Experimental results

Experiment gives Al2O3 (R-3c, sapphire, 50 Hz to 1 GHz, along c, 293 K) a static permittivity of 11.6.
Experiment gives AlSb a static permittivity of 11.5.
Experiment gives La2Ti2O7 (ceramic) a static permittivity of 50.
Experiment gives BaSO4 (along b) a static permittivity of 12.25.
Experiments find that CaTi0.7Al0.15Nb0.15O3 (ceramic, at microwave frequency) has a static permittivity of 67.8.
Experiment gives BeO (ceramic, BeO > 99%) a static permittivity of 6.5.
Experiment gives BaTi4O9 (ceramic, at 1 MHz, capacitor ceramic with this main component, 293 K) a static permittivity of 40.
Experiment gives SnS (along c, 298 K) a static permittivity of 32.
Experiments find that Ba0.7Sr0.3TiO3 (film, 140 nm film, MOD, Pt electrodes) has a static permittivity of 420.
Experiments find that KH2PO4 (constant strain (clamped), along c) has a static permittivity of 19.6.
Experiments find that Al2O3 (ceramic, at 1 GHz, 99.9% pure, 773 K) has a static permittivity of 10.3.
Experiments find that LiNbO3 (clamped, along a) has a static permittivity of 42.